In the laboratory, EuBa2Cu3O7 (once heated in air, oxygen deficiency not determined, 300 K) shows a unit cell of a = 3.86 Å, b = 3.9 Å, c = 11.75 Å. In the laboratory, ZnS (F-43m, zincblende) shows a unit cell of a = 5.41 Å.